compound, source, electronic permittivity
LiF, measured, 1.9
"KI (Fm-3m, rock-salt, square of optical refractive index)", measured, 2.69
GaSb (300 K), measured, 13.8
Si (n squared in transparent region below 1.1 eV), measured, 11.6